Laboratory data

formula & method & magnetic order \\
\hline
TbAgSn & experiment & antiferromagnetic \\
Fe2O3 (hematite, collinear, below Morin transition) & experiment & antiferromagnetic \\
Ce0.8La0.2Ru2Si2 & experiment & antiferromagnetic \\
LaMnO3 (small Mn4+ content, up to about 5%) & experiment & antiferromagnetic \\
Fe0.5Ni0.5 & experiment & ferromagnetic \\
SmBa2Cu3O7 (polycrystal, Sm sublattice) & experiment & antiferromagnetic \\
FeCl3 (R-3, helical spin structure) & experiment & antiferromagnetic \\
Ni2MnSb & experiment & ferromagnetic \\
LaMnO3 (perovskite, A-type, ferromagnetic planes stacked antiferromagnetically) & experiment & antiferromagnetic \\
Fe2O3 (hematite, canted, small net magnetization) & experiment & antiferromagnetic \\
Mn1.8Co0.2Sb (below first-order ferrimagnetic to antiferromagnetic transition near 160 K) & experiment & antiferromagnetic \\
TiBe1.7Cu0.3 & experiment & ferromagnetic \\
FeMn (fcc, four non-collinear sublattices) & experiment & antiferromagnetic \\
Cu0.8Co0.2Fe1.2Al0.8O4 (Fd-3m, polycrystal, spinel) & experiment & ferrimagnetic \\
FeO(OH) (powder, feroxyhite, bulk component of larger crystallites, nearly antiferromagnetic, 5 K) & experiment & ferrimagnetic \\
La0.8Na0.2MnO3 (polycrystal, rhombohedral) & experiment & ferromagnetic \\
Ce3PtIn11 (coexists with superconductivity) & experiment & antiferromagnetic \\
Gd2Co17 & experiment & ferrimagnetic \\
Fe0.65Al0.35 (powder, disordered alloy, 6 nm grains) & experiment & ferromagnetic \\
CeCoGe3 (I4mm, BaNiSn3 type, collinear, below about 18 K in zero field) & experiment & antiferromagnetic \\
Na2NiCrF7 (weberite type) & experiment & ferrimagnetic \\
NdRh6B4 & experiment & ferromagnetic \\
MgFe2O4 (Fd-3m, spinel, inverse spinel) & experiment & ferrimagnetic \\
PuPd3 & experiment & antiferromagnetic \\